In the laboratory, MgF2 shows a density of 3.1 g/cm³.
In the laboratory, HgS (red, 298 K) shows a density of 8.09 g/cm³.
According to lab measurements, Ca(BO2)2(H2O)6 (tetragonal, 298 K) has a density of 1.88 g/cm³.
In the laboratory, MgCO3 (magnesite) shows a density of 3.037 g/cm³.
In the laboratory, As (rhombohedral, 293 K) shows a density of 5.727 g/cm³.
According to lab measurements, LiOH (P4/nmm) has a density of 1.4 g/cm³.
According to lab measurements, La2Ni7 (P63/mmc, Ce2Ni7 type, X-ray density, 293 K) has a density of 8.345 g/cm³.
In the laboratory, SnNi5.81Te2 (tetragonal, calculated from X-ray cell, 153 K) shows a density of 8.68 g/cm³.
According to lab measurements, B (other of two forms, form not identified, 293 K) has a density of 2.45 g/cm³.
In the laboratory, Ca6(Al12Si18O60)(H2O)36 (cowlesite, natural, Superior, Arizona) shows a density of 2.12 g/cm³.
According to lab measurements, CdS has a density of 4.87 g/cm³.
According to lab measurements, CaCO3 (R-3c, calcite, 298 K) has a density of 2.717 g/cm³.
According to lab measurements, K2SO4 (Pnma, arcanite) has a density of 2.663 g/cm³.
According to lab measurements, MnO2 (P42/mnm, pyrolusite, from specific gravity of mineral) has a density of 5.1 g/cm³.
In the laboratory, Sn3O2SO4 (orthorhombic) shows a density of 4.48 g/cm³.
According to lab measurements, NaFe9(OH)10(PO4)6(H2O)5 (kidwellite) has a density of 3.34 g/cm³.
According to lab measurements, GdMg (Pm-3m, powder, CsCl type, 302 K) has a density of 5.442 g/cm³.
According to lab measurements, MgPt(CN)4(H2O)7 (289 K) has a density of 2.185 g/cm³.
In the laboratory, CaAl(PO4)(OH)2(H2O) (foggite, orthorhombic, calculated from X-ray cell) shows a density of 2.771 g/cm³.
In the laboratory, La (Im-3m, γ, bcc, phase stable above 868 C) shows a density of 5.98 g/cm³.
In the laboratory, Ca3Al2O6(H2O)6 (cubic) shows a density of 2.53 g/cm³.
In the laboratory, PbCO3 (given as specific gravity) shows a density of 6.6 g/cm³.
According to lab measurements, TiS3 has a density of 3.22 g/cm³.
In the laboratory, Pb3O4 (298 K) shows a density of 9.1 g/cm³.